Reported measurements

Researchers measured FeAsS (arsenopyrite, given as specific gravity) and found that its density is 6.1 g/cm³.
When Sn3O2SO4 (orthorhombic, calculated from X-ray cell) is measured, the density is 4.51 g/cm³.
Researchers measured Fe2TiO4 (ulvospinel) and found that its density is 4.776 g/cm³.
Researchers measured Yb (high-temperature form, form stable above 789 C) and found that its density is 6.54 g/cm³.
When BeH2 (amorphous, 298 K) is measured, the density is 0.65 g/cm³.
Researchers measured S (monoclinic, 288 to 298 K) and found that its density is 1.96 g/cm³.
Researchers measured Ti (hexagonal) and found that its density is 4.51 g/cm³.
Researchers measured Mg7Si8O22(OH)2 (Pnma, anthophyllite, 298 K) and found that its density is 2.953 g/cm³.
Researchers measured Rh (293 K) and found that its density is 12 g/cm³.
When KAlSi2O6 (leucite (tetragonal)) is measured, the density is 2.49 g/cm³.
Researchers measured Cu0.7Zn0.3 (brass, 70 Cu 30 Zn) and found that its density is 8.6 g/cm³.
When Ca2Fe(PO4)2(H2O)2 (P-1, messelite, measured specific gravity) is measured, the density is 3.16 g/cm³.
When HgTe (F-43m, cubic) is measured, the density is 8.09 g/cm³.
Researchers measured Al5(CO3)(OH)13(H2O)5 (scarbroite) and found that its density is 2 g/cm³.
Researchers measured Pr2(SO4)3 (sample not very pure, 296 K) and found that its density is 3.797 g/cm³.
When KFe3AlSi3O10(OH)2 (annite, 299 K) is measured, the density is 3.317 g/cm³.
When Cu (hard drawn) is measured, the density is 8.94 g/cm³.
Researchers measured InLaTe3 (hexagonal) and found that its density is 6.89 g/cm³.
Researchers measured Pb8O2Zn(OH)6(S2O3)4(H2O)2 (hydroredmondite, monoclinic) and found that its density is 5.124 g/cm³.
When BaAl1.6Fe10.4O19 (ceramic, M-type hexaferrite, X-ray theoretical density, sintered with 3 wt% Bi2O3) is measured, the density is 5.148 g/cm³.
When AgBi3S5 (C2/m, pavonite, synthetic, measured specific gravity) is measured, the density is 6.8 g/cm³.
When CuGaS2 (gallite) is measured, the density is 4.4 g/cm³.
When BaMg2Bi2 (P-3m1, Al2CaSi2 type) is measured, the density is 5.95 g/cm³.
When La (293 K) is measured, the density is 6.2 g/cm³.